Experiments find that CaCO3 (R-3c, calcite, natural cleavage plane, cracked and tested in liquid nitrogen) has a surface energy of 0.23 J/m².
Experiments find that MgO (effective cleavage initiation energy, approximate mean, precracked and tested at 77 K, 77 K) has a surface energy of 1.2 J/m².
Experiments find that Ni ((100) face, reported as surface stress, near melting point, in high vacuum, 1492 K) has a surface energy of 1.8 J/m².
Experiments find that LiF ((100) face, 298 K) has a surface energy of 0.34 J/m².
Experiments find that MgO ((100) face, at low temperature) has a surface energy of 1.2 J/m².
Experiments find that C (Fd-3m, (111) face, diamond, cleavage plane) has a surface energy of 5.5 J/m².
Experiment gives Si ((111) face, specific surface energy of cleavage plane, near liquid nitrogen temperature) a surface energy of 1.2 J/m².
Experiments find that BaF2 has a surface energy of 0.28 J/m².